Experimental results

Task: give the experimental result for Al2O3 (298 K).
Answer: shear modulus 160 GPa

Task: give the experimental result for Na (isotropic-solid value).
Answer: shear modulus 3.8 GPa

Q: What shear modulus has been measured for CdTiO3 (perovskite, isotropic aggregate value)?
A: 98 GPa.

Q: What shear modulus has been measured for CdS (P63mc, greenockite, constant electric field, 298 K)?
A: 17.1 GPa.

Task: give the experimental result for ZrC (isotropic average).
Answer: shear modulus 163.5 GPa

Q: What shear modulus has been measured for Hf (Voigt-Reuss-Hill average from elastic constants)?
A: 55.8 GPa.

Q: What shear modulus has been measured for AlAs?
A: 42.4 GPa.

Q: What shear modulus has been measured for CaHPO4(H2O)2?
A: 24 GPa.

Q: What shear modulus has been measured for Fe2SiO4 (olivine, 298 K)?
A: 53.5 GPa.

Q: What shear modulus has been measured for Al (typical textbook value)?
A: 25 GPa.

Q: What shear modulus has been measured for Pt0.749Rh0.251 (polycrystal, wire, 294 K)?
A: 64.8 GPa.

Q: What shear modulus has been measured for Gd (P63/mmc, hcp, 293 K)?
A: 22.3 GPa.